Measured properties

[measured] KNaPt(CN)4(H2O)3: unit cell = a = 12.965 Å, b = 13.765 Å, c = 6.522 Å
[measured] TiCl3 (R-3, α): unit cell = a = 6.122 Å, c = 17.5 Å
[measured] Ce0.9Gd0.05Y0.05O1.95 (Fm-3m, fluorite): unit cell = a = 5.407 Å
[measured] RbSc(SO4)2 (P321, hexagonal): unit cell = a = 5.041 Å
[measured] Pr1.8La0.2Ni0.74Cu0.21Ga0.05O4 (I4/mmm, K2NiF4 type, oxygen-excess O4+delta, 1288.75 K): unit cell = a = 3.875 Å, c = 12.738 Å
[measured] MgCO3 (R-3c, magnesite): unit cell = a = 4.633 Å, c = 15.013 Å
[measured] Mn11Re12B6 (Fm-3m, Cr23C6 type (tau)): unit cell = a = 11.193 Å
[measured] Rb2Cr5F17 (orthorhombic): unit cell = a = 25.59 Å, b = 7.4 Å, c = 14.69 Å
[measured] SbCl3: unit cell = a = 8.111 Å, b = 9.419 Å, c = 6.313 Å
[measured] Ni2TiSn (Fm-3m, L2_1): unit cell = a = 6.09 Å
[measured] SrAl12O19 (β-alumina): unit cell = a = 5.557 Å, c = 21.945 Å
[measured] IrZr2 (I4/mcm): unit cell = a = 6.512 Å, c = 5.673 Å